Experiment gives Sn (Sn-III, bct, to Sn-IV, bcc) a transition pressure of 45 GPa. Experiments find that Sn (to bco, 300 K) has a transition pressure of 32 GPa. Experiment gives MnCO3 (rhodochrosite, to triclinic MnCO3-II, approximate onset on compression, 298 K) a transition pressure of 45 GPa. Experiment gives As (As-II, primitive cubic, to As-III) a transition pressure of 48 GPa. Experiment gives Tm (R-3m, Sm-type, to dhcp) a transition pressure of 32 GPa. Experiments find that SbCl3 (II, to phase III, 323 K) has a transition pressure of 0.58 GPa. Experiments find that Gd (P63/mmc, hP4-La type, to cF4-Cu type, 298 K) has a transition pressure of 26 GPa. Experiment gives Fe (α, bcc, to hcp (ε), on compression, approximate, sluggish, 298 K) a transition pressure of 13 GPa. Experiment gives ZnO (P63mc, wurtzite, to rock salt, onset on increasing pressure, large hysteresis, 298 K) a transition pressure of 6.5 GPa. Experiments find that Ge (Fd-3m, diamond, to metallic beta-Sn structure, approximate) has a transition pressure of 8 GPa. Experiments find that Sm (to oF8, 300 K) has a transition pressure of 90 GPa. Experiments find that La2O3 (P-3m1, A-type hexagonal, to hexagonal superlattice structure, approximate) has a transition pressure of 18 GPa. Experiment gives CsH (Fm-3m, rock-salt, to CsCl structure) a transition pressure of 0.8 GPa. Experiments find that SiC (F-43m, β, zincblende, to rock salt-type structure) has a transition pressure of 100 GPa. Experiment gives NiCoFeCrMn (Fm-3m, fcc, to hcp, approximate, sluggish) a transition pressure of 13 GPa. Experiments find that PbS (metallization) has a transition pressure of 18 GPa. Experiment gives Tb (hR24, to mS4) a transition pressure of 51 GPa. Experiment gives LiInCr4O8 (approximate; ambient phase to high-pressure phase, alcohol-mixture pressure medium) a transition pressure of 19 GPa. Experiments find that LiInCr4O8 (ambient-pressure phase, approximate, to high-pressure phase) has a transition pressure of 19 GPa. Experiment gives SmS (Fm-3m, black (NaCl type), to metallic gold phase, isostructural NaCl type, approximate value, 298 K) a transition pressure of 0.65 GPa. Experiment gives PbZrO3 (powder, orthorhombic (I), to monoclinic phase II, approximate) a transition pressure of 35 GPa. Experiment gives KMnF3 (cubic perovskite, to tetragonal, approximate) a transition pressure of 3.4 GPa. Experiment gives MnO (antiferromagnetic insulator, B1-derived, to paramagnetic insulator with B8 (NiAs) structure, 298 K) a transition pressure of 90 GPa. Experiment gives CaMg0.6Fe0.4(CO3)2 (P-1, dolomite II, to dolomite III (triclinic P-1, Z = 8)) a transition pressure of 36 GPa.